Values from experiment

Researchers measured YBa2Cu2.7Mn0.3O6.95 and found that its superconducting temperature is 67 K.
When Cd is measured, the superconducting temperature is 0.5195 K.
When GdBa2Cu3O7 (Gd-123, highest reported, optimized doping, nominal oxygen content) is measured, the superconducting temperature is 94 K.
Researchers measured Ba2Ca2Cu3O8 (0223, highest reported, ideal formula) and found that its superconducting temperature is 120 K.
Researchers measured CsHo2Fe4As4O2 (I4/mmm, 12442 type, maximum Tc) and found that its superconducting temperature is 33 K.
Researchers measured GeZr3 (Ti3P type) and found that its superconducting temperature is 0.4 K.
Researchers measured YBa2Cu3O7 (film, PLD film on LaAlO3) and found that its superconducting temperature is 91 K.
When Nb (film, electrodeposited coating on carbopyroceram, zero field) is measured, the superconducting temperature is 8.36 K.
When HgBa2Ca3Cu4O10 (Hg-1234, ideal formula) is measured, the superconducting temperature is 125 K.
Researchers measured TaV2 (P63/mmc, C-14) and found that its superconducting temperature is 10 K.
When AuBa2Y0.6Ca0.4Cu2O7 (Pmmm, Au-1212, nominal composition, approximate) is measured, the superconducting temperature is 82 K.
Researchers measured Hg (α, zero-resistance value) and found that its superconducting temperature is 4.15 K.
When HoNi2B2C is measured, the superconducting temperature is 8.665 K.
When Eu1.2Ba1.8Cu3O7.18 (tetragonal 1-2-3, onset) is measured, the superconducting temperature is 56 K.
When Li0.9Mo6O17 (purple bronze, approximate value) is measured, the superconducting temperature is 2 K.
When NbSnTaV (Pm-3n, A15) is measured, the superconducting temperature is 6.2 K.
When ErMo6Se8 (Chevrel phase) is measured, the superconducting temperature is 6 K.
Researchers measured Nb3Sn (Pm-3n, film, A15, disordered film deposited below 600 C, residual resistivity 215 uohm cm) and found that its superconducting temperature is 3.8 K.
Researchers measured HoBa2Cu3O7 (ceramic, zero resistance, oxygen content given only as O(9-y)) and found that its superconducting temperature is 91 K.
Researchers measured Ba2EuCu3O7 (orthorhombic 1-2-3 perovskite, transition midpoint; oxygen content printed as 6+x, O7 nominal) and found that its superconducting temperature is 92 K.
Researchers measured Ti0.7287Nb0.2656Mn0.0057 (Im-3m, bcc, transition midpoint; beta-annealed and quenched) and found that its superconducting temperature is 7.6 K.
When YBa2Cu3O7 (slightly oxygen-deficient) is measured, the superconducting temperature is 90.83 K.
When Bi2Sr2CaCu2O8 (polycrystal, 2212 layered perovskite, zero resistance, onset near 90 K, Sr-rich dominant phase) is measured, the superconducting temperature is 83 K.
When V3Ga (Pm-3n, A15) is measured, the superconducting temperature is 17 K.